compound & method & activation energy of diffusion [eV] \\
\hline
Al (for Al) & experiment & 1.3 \\
Na (effective single-mechanism value, for Na) & experiment & 0.45 \\
BeO (ceramic, tritium diffusion, sintered, for T) & experiment & 2.1 \\
V (bcc, activation enthalpy of Snoek relaxation, interstitial solute jumps, for N) & experiment & 1.57 \\
GaAs (for Zn, 923 to 1073 K) & experiment & 2.3 \\
InAs (for In, 1013 to 1173 K) & experiment & 4 \\
Fe (Fm-3m, fcc, for Fe) & experiment & 2.8924 \\
Si (negative-defect term, proportional to n/ni, for As) & experiment & 4.05 \\
GaAs (apparent activation energy, for Au) & experiment & 2.64 \\
Ag (fcc, for Hg) & experiment & 1.66 \\
ZnO (deuterium, interstitial, from simple depth estimate of diffusivity, for D, 373 to 573 K) & experiment & 0.17 \\
Si (for Ti, 1223 to 1473 K) & experiment & 1.8 \\
Fe (dilute, paramagnetic range below 911 C, for Cu, 1033 to 1184 K) & experiment & 2.4736 \\
Ni0.97S (for S, along c, 1073 to 1153 K) & experiment & 2.84 \\
GaAs (film, thermal diffusion without carrier injection, heavily Be-doped p+ layer, for Be, 673 to 773 K) & experiment & 1.8 \\
Fe (bcc, paramagnetic, for Fe) & experiment & 2.8 \\